It takes 2.02 eV to lift an electron across the band gap of CdP₂. $E_g$(CrPS₄ (C2)) = 2.0 eV. LaFe₄P₁₂ is a metal, with no band gap. For LaOs₄P₁₂, the band gap is zero.